Laboratory data

Measurements on Zr0.95Ce0.05O2 (monoclinic, hydrothermally treated at 1200 C) yield a monoclinic angle β of 99.12 °.